Experimental results

- AlPO4 (P3121, α-quartz structure, 173 K): unit cell (measured) a = 4.93 Å, c = 10.92 Å
- Zr(HPO4)2(H2O) (α-ZrP, monoclinic layered): unit cell (measured) b = 5.3 Å